compound	resistivity (measured) [μΩ cm]
NbSi2 (along c, 293 K)	22.01
Li (Im-3m, bcc, 293 to 298 K)	9.5
Ag (annealed, >99.9% purity, 296 K)	1.59
Al (commercial high purity, 298 K)	2.86
Ag (printed as electrical conductivity, 293 K)	1.49
Pu (α, monoclinic, 293 K)	145
Al (polycrystal, commercial conductor wire and busbar, 293 K)	2.82
TiSi2 (film, co-sputtered alloy film, sintered at 900 C, 300 K)	25
W (ideally pure, 150 K)	2.11
W3Si (293 K)	93
ZrB2 (at liquid air temperature)	1.8
Sn (473 K)	20